| composition | density [g/cm³], lab-measured |
|---|---|
| LiScMo3O8 (P3m1, powder) | 5.51 |
| AlPO4(H2O)2 (Pbca, variscite) | 2.57 |
| Fe2O3 (α, theoretical (fully dense) value) | 5.27 |
| Cu4FePbBiS6 (miharaite) | 6.06 |